Measured properties

Pb0.98Ga0.02Te (Ga 2p3/2, Ga3+ component, for Ga) by measurement -> core-level binding energy 1117.6 eV